Measured properties

| composition | unit cell, measured |
|---|---|
| Fe0.5Co0.5Si (P213, B20) | a = 4.47 Å |